Laboratory data

| formula | Néel temperature [K], experimental |
|---|---|
| Mn3Ag0.2Ni0.8N (Pm-3m, polycrystal, antiperovskite, approximate; spin reorientation near 90 K) | 280 |
| USnPt (F-43m, MgAgAs type) | 7 |
| Tb0.359Y0.641 | 120 |
| Sr(Ni0.5W0.5)O3 (perovskite) | 54 |
| FeO (Fm-3m, NaCl type) | 188.5 |
| HoNi2B2C (incommensurate order along a) | 6.2 |
| LuVO3 (Pnma, orthorhombic perovskite) | 100 |
| (NH4)Fe3(SO4)2(OH)6 (R-3m, jarosite) | 61.8 |